| compound | melting point [°C], measured |
|---|---|
| NaV6O15 | 625 |
| BeO (whisker) | 2549 |
| (NP(NCS)2)4 | 90 |
| Si4H10 | -93.6 |
| Be3N2 (cubic, approximate) | 2250 |
| LiClO4(H2O)3 (hexagonal) | 95 |
| Ba2SiO4 | 1830 |
| NH4TaCl6 | 304 |
| PI3 (hexagonal) | 61.2 |
| Mg2SiO4 (forsterite, congruent, approximate) | 1900 |
| Al2O3 (α) | 2040 |
| Ti (commercially pure, grade 2) | 1670 |
| Fe3Mo3C | 1400 |
| RbAg4I5 | 232 |
| NiCl2 | 1009.1 |
| ScCl3 | 939 |
| Pt (fcc) | 1770 |
| Mn23C6 (approximate) | 1010 |
| Li9Al3(P2O7)3(PO4)2 (trigonal, incongruent) | 790 |
| Li3N | 813 |
| Ag4P2O7 (hexagonal) | 585 |
| K2Se2 | 460 |
| CaSiO3 (congruent) | 1554 |
| MgI2 | 633 |